{"formula": "MoS2 (monolayer)", "source": "measured", "thermal conductivity [W/(m K)]": 40}
{"formula": "Si3N4 (ceramic, commercial hot-pressed (HP Silicon Nitride), nil porosity, 323 K)", "source": "measured", "thermal conductivity [W/(m K)]": 25}
{"formula": "Na0.46Ca0.54Al1.54Si2.46O8 (labradorite, 298 K)", "source": "measured", "thermal conductivity [W/(m K)]": 1.53}
{"formula": "Ge0.3Si0.7 (1.5e+20 carriers per cm³, n-type, P-doped, 1173 K)", "source": "measured", "thermal conductivity [W/(m K)]": 4.3}
{"formula": "Cu0.656Zn0.344 (273.2 K)", "source": "measured", "thermal conductivity [W/(m K)]": 113}
{"formula": "SiC (CVD material, indicative value, 298 K)", "source": "measured", "thermal conductivity [W/(m K)]": 280}
{"formula": "Ga2O3 (β, along [010])", "source": "measured", "thermal conductivity [W/(m K)]": 27}
{"formula": "CsBi4Te6 (total, SbI3-doped p-type, along b)", "source": "measured", "thermal conductivity [W/(m K)]": 1.48}
{"formula": "Re (473 K)", "source": "measured", "thermal conductivity [W/(m K)]": 45}
{"formula": "C (graphite, highly oriented plate from Kapton, 3000 C, along c, 298 K)", "source": "measured", "thermal conductivity [W/(m K)]": 5}
{"formula": "Pt (polycrystal, 100 K)", "source": "measured", "thermal conductivity [W/(m K)]": 77}
{"formula": "Ta (773 K)", "source": "measured", "thermal conductivity [W/(m K)]": 58.6}
{"formula": "MnSi1.72 (along [001], 293 K)", "source": "measured", "thermal conductivity [W/(m K)]": 1.8}
{"formula": "ZrN", "source": "measured", "thermal conductivity [W/(m K)]": 16.7}
{"formula": "Cu0.58Ni0.42 (373 K)", "source": "measured", "thermal conductivity [W/(m K)]": 22.1}
{"formula": "ZrSiO4 (I41/amd, ceramic, zircon, 0% porosity, 1673 K)", "source": "measured", "thermal conductivity [W/(m K)]": 3.97}
{"formula": "MgAl2O4 (spinel, 373 K)", "source": "measured", "thermal conductivity [W/(m K)]": 13}
{"formula": "TiO2 (at theoretical density, 873 K)", "source": "measured", "thermal conductivity [W/(m K)]": 3.61}
{"formula": "Ti (273 K)", "source": "measured", "thermal conductivity [W/(m K)]": 22.3}
{"formula": "ZnS (Cr2+ doped laser material, 298 K)", "source": "measured", "thermal conductivity [W/(m K)]": 27}
{"formula": "C (Fd-3m, diamond, type IIa, 300 K)", "source": "measured", "thermal conductivity [W/(m K)]": 2300}
{"formula": "Fe (commercially pure, 293 K)", "source": "measured", "thermal conductivity [W/(m K)]": 78}
{"formula": "CdSb (3.6e+17 carriers per cm³, Cu-doped, p-type, 298 K)", "source": "measured", "thermal conductivity [W/(m K)]": 1.9}
{"formula": "Pt (99.99+% pure, 300 K)", "source": "measured", "thermal conductivity [W/(m K)]": 72}
{"formula": "Si (p-type, 298 K)", "source": "measured", "thermal conductivity [W/(m K)]": 150}
{"formula": "W (873 K)", "source": "measured", "thermal conductivity [W/(m K)]": 113}
{"formula": "Al2O3 (ceramic, 298 K)", "source": "measured", "thermal conductivity [W/(m K)]": 24.5}
{"formula": "Pr0.3Sr0.7MnO3 (1073 K)", "source": "measured", "thermal conductivity [W/(m K)]": 1.6}
{"formula": "Ta4AlC3 (ceramic, β)", "source": "measured", "thermal conductivity [W/(m K)]": 38.4}
{"formula": "Rb (194 K)", "source": "measured", "thermal conductivity [W/(m K)]": 60}
{"formula": "Li (80 K)", "source": "measured", "thermal conductivity [W/(m K)]": 120}
{"formula": "Al2O3 (ceramic, ceramic of density 3800 kg/m3, 300 K)", "source": "measured", "thermal conductivity [W/(m K)]": 29}